[measured] MgO (ceramic, at 1 MHz, 298 K): static permittivity = 8.9
[measured] Sr0.7Nd0.3Al0.35Nb0.35Ga0.3O3 (cubic perovskite, at 10 kHz, 90 K): static permittivity = 23
[measured] NH4Cl (solid, 298 K): static permittivity = 7
[measured] ZrO2 (film, cubic): static permittivity = 31
[measured] CaCO3 (calcite, static, in the basal plane): static permittivity = 8.78
[measured] H2O (ice, 253 K): static permittivity = 97.5
[measured] CaLa3.5Nd0.5Ti4O15 (ceramic, at 7.52 GHz): static permittivity = 43.4
[measured] GaTe (in the basal plane): static permittivity = 10.6
[measured] Zn1.6Ti0.4Zr0.2Fe0.8O4 (α): static permittivity = 38
[measured] SiO2 (amorphous, film, gate dielectric, 30 nm thick): static permittivity = 3.9
[measured] NaI (300 K): static permittivity = 7.304
[measured] ZrO2 (P42/nmc, film, tetragonal, at 1 MHz, 10 nm ALD film from alkylamide precursor, extracted from multilayer stack capacitance with assumed interlayer permittivity): static permittivity = 17.5